Measurements on Bi2Sr2CaCu2O8 (film, Bi-2212) yield a unit cell of c = 30.7 Å.

By experiment, one obtains for LiK(PO3)2 (β) a unit cell of a = 15.31 Å, b = 5.563 Å, c = 13.72 Å.

Measurements on Al2(PO4)(VO4)(H2O)8 (schoderite) yield a unit cell of a = 11.4 Å, b = 15.8 Å, c = 9.2 Å.

Measurements on CdHfO3 (pseudo-monoclinic perovskite, pseudo-monoclinic perovskite subcell) yield a unit cell of a = 3.942 Å.

By experiment, one obtains for NbN0.79 (tetragonal) a unit cell of a = 4.395 Å, c = 4.338 Å.

Measurements on CaYb2S4 (Yb3S4 type) yield a unit cell of a = 12.82 Å, b = 12.95 Å, c = 3.83 Å.

Measurements on SmSBr (monoclinic, P21/b setting, unique axis c) yield a unit cell of a = 6.86 Å, b = 6.86 Å, c = 7.01 Å.

By experiment, one obtains for As2O3 (claudetite, monoclinic) a unit cell of b = 12.87 Å, c = 4.54 Å.

Measurements on Mg2SiO4 (forsterite, mineral, 0-10 mol% fayalite) yield a unit cell of a = 6 Å, b = 4.78 Å, c = 10.28 Å.

Measurements on SrCuO2 (orthorhombic) yield a unit cell of a = 3.571 Å, c = 3.912 Å.

Measurements on NH4I (γ (B25)) yield a unit cell of a = 6.19 Å, c = 4.38 Å.

Measurements on N (Pa-3, α, below -237.6 C) yield a unit cell of a = 5.661 Å.

By experiment, one obtains for Sb2O3 (senarmontite) a unit cell of a = 11.14 Å.

Measurements on Ag8SnSe6 (P4232, γ, 473 K) yield a unit cell of a = 11.12 Å.

Measurements on La2SrCu2O6 (tetragonal) yield a unit cell of c = 19.89 Å.

By experiment, one obtains for Pb(Sc0.5Ta0.5)O3 (Pm-3m, disordered perovskite, basic unit cell, B-site disordered) a unit cell of a = 4.07 Å.

Measurements on GeS2 (orthorhombic) yield a unit cell of a = 11.66 Å, b = 6.86 Å, c = 22.34 Å.

By experiment, one obtains for KNbO3 (perovskite, cubic or pseudocubic cell) a unit cell of a = 4.02 Å.

Measurements on SmRu3B2 (P6/mmm, hexagonal CeCo3B2 type) yield a unit cell of c = 3.01 Å.

By experiment, one obtains for Na3B6PO13 (orthorhombic) a unit cell of a = 9.373 Å, b = 16.231 Å, c = 6.732 Å.

By experiment, one obtains for Sm2Ce0.67Ba1.33Cu3O9 (I4/mmm, nominal composition, oxygen-annealed) a unit cell of a = 3.855 Å, c = 28.56 Å.

Measurements on BaNb8O14 (II, Pcab setting) yield a unit cell of a = 23.71 Å, b = 10.36 Å, c = 9.422 Å.

By experiment, one obtains for Ba6C60 (Im-3, bcc) a unit cell of a = 11.171 Å.

By experiment, one obtains for MnHPO4(H2O)3 a unit cell of a = 10.44 Å, b = 10.87 Å, c = 10.22 Å.

By experiment, one obtains for Mo2FeB2 (tetragonal) a unit cell of a = 5.782 Å, c = 3.148 Å.

Measurements on FeSe0.5Te0.5 yield a unit cell of a = 3.791 Å, c = 5.957 Å.

Measurements on MnS2 (Pa-3, pyrite, 301 K) yield a unit cell of a = 6.101 Å.

By experiment, one obtains for PdAl3 (orthorhombic) a unit cell of a = 7.085 Å, b = 7.531 Å, c = 5.087 Å.

By experiment, one obtains for KAlSi3O8 (high sanidine) a unit cell of a = 8.564 Å, b = 13.03 Å, c = 7.175 Å.

By experiment, one obtains for Fe2As (P4/nmm, Cu2Sb type) a unit cell of a = 3.63 Å, c = 5.97 Å.

Measurements on SiO2 (high-cristobalite, high-temperature cubic form) yield a unit cell of a = 7.14 Å.

By experiment, one obtains for Mn2SnS4 (orthorhombic) a unit cell of b = 10.475 Å.